Laboratory data

formula, source, unit cell
"NaK2AlH6 (Fm-3m, cubic elpasolite)", lab-measured, a = 8.118 Å
"BaMnO2.99 (R-3m, 15R)", lab-measured, "a = 5.679 Å, c = 35.345 Å"
YBa2Cu3O7 (nominal O7), lab-measured, b = 3.887 Å
"Tl2Ba2Ca2Cu3O10 (polycrystal, Tl-2223, in multiphase sample, Ca-deficient start, annealed 875 C and 800 C in air)", lab-measured, "a = 3.854 Å, c = 35.68 Å"
"Y3FeB7 (Y3FeB7 type, 298 K)", lab-measured, a = 3.422 Å
"ThC2 (I4/mmm, β, tetragonal, 1733 K)", lab-measured, "a = 4.235 Å, c = 5.408 Å"
Nd2(SO4)3(H2O)8 (monoclinic), lab-measured, "a = 13.66 Å, b = 6.837 Å, c = 18.43 Å"
"Ca2NbFeO6 (monoclinic perovskite, simple perovskite subcell)", lab-measured, "a = 3.89 Å, b = 3.88 Å, c = 3.89 Å"
"Fe2O3 (maghemite, cubic)", lab-measured, a = 8.35 Å
"Ba(Lu0.5Nb0.5)O3 (perovskite, (NH4)3FeF6 structure)", lab-measured, a = 8.364 Å
CuUO2(OH)4 (vandenbrandeite), lab-measured, "a = 7.855 Å, b = 5.449 Å, c = 6.089 Å"
"PrRh2Ge2 (I4/mmm, CeAl2Ga2 type)", lab-measured, "a = 4.147 Å, c = 10.436 Å"
"U2N2P (P-3m1, hexagonal La2O3 type)", lab-measured, a = 3.803 Å
"Cs2LiEuCl6 (Fm-3m, elpasolite (cubic K2NaAlF6 type))", lab-measured, a = 10.554 Å
"NiMn (powder, β, cubic, precipitate isolated from aged Fe-Ni-Mn martensite)", lab-measured, a = 2.97 Å
"BaMg2 (P63/mmc, C14)", lab-measured, "a = 6.64 Å, c = 10.66 Å"
"FeBr2 (P-3m1, CdI2 type)", lab-measured, c = 6.2 Å
"Si3N4 (P63/m, β)", lab-measured, a = 7.604 Å
CaFeF5 (CaFeF5 type), lab-measured, "a = 5.5 Å, b = 10.05 Å, c = 7.58 Å"
ScCl3 (hexagonal axes of rhombohedral cell), lab-measured, "a = 6.384 Å, c = 17.78 Å"
"Na2Si4O9 (Pa-3, ertixiite)", lab-measured, a = 5.975 Å
CoSi (cubic), lab-measured, a = 4.438 Å
"Hf6Fe16Si7 (Fm-3m, powder, Mg6Cu16Si7 type)", lab-measured, a = 11.48 Å
Sn4P3 (hR7), lab-measured, "a = 3.968 Å, c = 35.33 Å"
"WSi2 (I4/mmm, MoSi2 type)", lab-measured, a = 3.21 Å
Cs2(UO2)2P6O18, lab-measured, "a = 6.988 Å, b = 10.838 Å, c = 13.309 Å"
Nd2Rh3Ge5 (U2Co3Si5 type), lab-measured, "a = 10.041 Å, b = 12.083 Å, c = 5.931 Å"
"BaGa0.8Fe11.2O19 (ceramic, M-type hexaferrite, sintered with 3 wt% Bi2O3 aid, 298 K)", lab-measured, "a = 5.884 Å, c = 23.21 Å"
"Ge (Fd-3m, diamond)", lab-measured, a = 5.67 Å
"YBa2Cu3O6.96 (powder, orthorhombic, slight instrument misalignment in cryostat, 120 K)", lab-measured, "a = 3.813 Å, b = 3.878 Å, c = 11.641 Å"
YCrB4 (298 K), lab-measured, b = 11.46 Å
"KMgH3 (Pm-3m, cubic perovskite, 298 K)", lab-measured, a = 4.025 Å